Measured properties

In the laboratory, AlN (P63mc, wurtzite, 300 K) shows a band gap of 6.22 eV.

According to lab measurements, GaAs (band-to-band emission peak, Si-implanted and annealed, photoluminescence, 20 K) has a band gap of 1.51 eV.

In the laboratory, GaN (film, direct, extrapolated from squared intensity onset, EELS) shows a band gap of 3.26 eV.

In the laboratory, NaSb3F10 (approximate) shows a band gap of 5.0 eV.